Measured properties

In the laboratory, PbSe (Fm-3m, NaCl type, 300 K) shows a band gap of 0.28 eV.
In the laboratory, InAs (zincblende, 300 K) shows a band gap of 0.35 eV.
According to lab measurements, GaAs (F-43m, zincblende, direct, 0 K) has a band gap of 1.52 eV.
In the laboratory, AgInSe2 (direct, bulk) shows a band gap of 1.19 eV.
In the laboratory, AlAs (indirect, 300 K) shows a band gap of 2.14 eV.
In the laboratory, InAs (298 K) shows a band gap of 0.33 eV.
According to lab measurements, HfO2 (monoclinic, approximate) has a band gap of 6.0 eV.
In the laboratory, CaTiO3 shows a band gap of 3.4 eV.
According to lab measurements, PbSe (bulk) has a band gap of 0.27 eV.
In the laboratory, CdS (film, electrodeposited, as deposited) shows a band gap of 2.59 eV.
In the laboratory, Cs2ZnSn3S8 (α, monoclinic) shows a band gap of 2.93 eV.
In the laboratory, OsAs2 (Pnnm, C18) shows a band gap of 0.9 eV.
According to lab measurements, Tl7Bi3I16 (direct) has a band gap of 1.74 eV.
According to lab measurements, InAs (F-43m, zincblende, direct, 77 K) has a band gap of 0.4 eV.
In the laboratory, ZnS (P63mc, wurtzite, direct, 300 K) shows a band gap of 3.75 eV.
In the laboratory, NaTaO3 (perovskite, approximate) shows a band gap of 4.0 eV.
According to lab measurements, CdGa2Se4 (photoelectric measurements) has a band gap of 2.43 eV.
According to lab measurements, AlSb (indirect, 298 K) has a band gap of 1.53 eV.
According to lab measurements, GaAs (experimental value, bulk) has a band gap of 1.42 eV.
According to lab measurements, Cu2O (direct, 2 K) has a band gap of 2.17 eV.
According to lab measurements, ZnSe (direct, at zone centre, estimated for 0 K, 0 K) has a band gap of 2.82 eV.
In the laboratory, InAs (cubic, direct, 300 K) shows a band gap of 0.35 eV.
According to lab measurements, GaN (film, strained layer, Mg-doped, reflectance plus exciton binding, 1.7 K) has a band gap of 3.49 eV.
According to lab measurements, ZnSe (F-43m, zincblende, direct, 298 K) has a band gap of 2.6 eV.